By experiment, one obtains for DyBr3 (rhombohedral) a density of 4.8 g/cm³.
By experiment, one obtains for Ca2MgAl2BSi4O15(OH) (magnesioaxinite, triclinic) a density of 3.2 g/cm³.
Measurements on HgS (cinnabar, synthetic) yield a density of 8.2 g/cm³.
By experiment, one obtains for GaN a density of 6.1 g/cm³.
Measurements on Sb (specific gravity 60/60 F, 289 K) yield a density of 6.7 g/cm³.
By experiment, one obtains for Si3N4 (α) a density of 3.2 g/cm³.
Measurements on PbTe (Fm-3m, rock-salt, theoretical density) yield a density of 8.2 g/cm³.
By experiment, one obtains for CaV2O6(H2O)4 (rossite) a density of 2.5 g/cm³.
By experiment, one obtains for Sb2S3 (printed as specific gravity) a density of 4.6 g/cm³.
Measurements on Mn7Zn4(AsO4)2(SiO4)2(OH)8 (Cmce, kolicite, calculated from X-ray cell) yield a density of 4.2 g/cm³.
Measurements on ZnS (Ag-activated, 300 K) yield a density of 4.1 g/cm³.
By experiment, one obtains for FeGe(OH)6 (P42/n, stottite, measured specific gravity) a density of 3.6 g/cm³.